Reported measurements

Q: What saturation moment per atom has been measured for Pr3Co11B4 (P6/mmm)?
A: 0.6428 μB.

Task: give the experimental result for Sc0.76In0.24 (disordered solid solution, approximate, printed per Sc atom).
Answer: saturation moment per atom 0.038 μB

Q: What saturation moment per atom has been measured for ZrZn2 (0 K)?
A: 0.05 μB.

Task: give the experimental result for Ni0.973Sn0.027.
Answer: saturation moment per atom 0.49 μB

Q: What saturation moment per atom has been measured for MnCr2O4 (spinel, at 10 kOe, 4.2 K)?
A: 0.171 μB.

Q: What saturation moment per atom has been measured for Sm2Fe17N2.3 (R-3m, Th2Zn17 type, 4.2 K)?
A: 2.06 μB.

Task: give the experimental result for Co2MnGe (film, 16 nm film on V, prepared at 300 C, moment reduced by site disorder, 298 K).
Answer: saturation moment per atom 0.575 μB

Task: give the experimental result for Mn2Sb (P4/nmm, 298 K).
Answer: saturation moment per atom 0.393 μB

Task: give the experimental result for Mn0.9Zn0.1Fe2O4 (spinel).
Answer: saturation moment per atom 0.786 μB

Q: What saturation moment per atom has been measured for NiAlFeO4 (spinel)?
A: 0.0914 μB.

Task: give the experimental result for Ba2Zn2Fe12O22 (Y-type hexaferrite, 0 K).
Answer: saturation moment per atom 0.484 μB

Q: What saturation moment per atom has been measured for MnAs (absolute saturation, 0 K)?
A: 1.65 μB.

Task: give the experimental result for Tm (field-induced ferromagnetic state at 85.4 kOe, not zero-field ferrimagnetic moment, 4.2 K).
Answer: saturation moment per atom 7.14 μB

Task: give the experimental result for Pr2Fe14B (tetragonal R2Fe14B, 300 K).
Answer: saturation moment per atom 1.82 μB

Q: What saturation moment per atom has been measured for Co (hexagonal, 0 K)?
A: 1.715 μB.

Q: What saturation moment per atom has been measured for SmCo3B2?
A: 0.02 μB.